- Cd3As2 (amorphous, film, 1e+17 carriers per cm³, Hall): electron mobility (experimental) 0.02 m²/(V s)
- GaAs (corrected for carrier velocity spread, 300 K): electron mobility (experimental) 0.85 m²/(V s)